Measurements on KH2PO4 (tetragonal, along c) yield a thermal conductivity of 1.2 W/(m K).
Measurements on SrTiO3 (polycrystal, 6% porosity, 300 K) yield a thermal conductivity of 7.2 W/(m K).